Measured properties

## PbI2 (2H, ground state, derived from diamagnetic shift using high-frequency dielectric constant)
Lab-measured results
exciton binding energy: 61 meV

## Ge (Fd-3m, diamond, indirect exciton)
Lab-measured results
exciton binding energy: 4.2 meV

## Ar (solid)
Lab-measured results
exciton binding energy: 1900 meV

## GaN (P63mc, film, wurtzite, A exciton, from n=1 to n=2 separation, 10 K)
Lab-measured results
exciton binding energy: 26 meV

## InAs (direct exciton)
Lab-measured results
exciton binding energy: 1 meV

## ZnSiP2 (A exciton at pseudodirect gap, from n=1 and n=2 peaks)
Lab-measured results
exciton binding energy: 27 meV

## ZnO (A exciton, from n=1 to n=2 separation, 10 K)
Lab-measured results
exciton binding energy: 60 meV

## TlCl (free exciton at indirect gap)
Lab-measured results
exciton binding energy: 23 meV

## CuBr (γ)
Lab-measured results
exciton binding energy: 108 meV

## Ge (indirect exciton, one of two lines)
Lab-measured results
exciton binding energy: 3.2 meV

## ZnO (P63mc, wurtzite, approximate)
Lab-measured results
exciton binding energy: 60 meV

## CdS (P63mc, wurtzite, direct, A exciton)
Lab-measured results
exciton binding energy: 30 meV